Experimental results

Researchers measured Dy2Ba4Cu7O15 (powder, 2-D bilayer order of Dy moments) and found that its magnetic order is antiferromagnetic.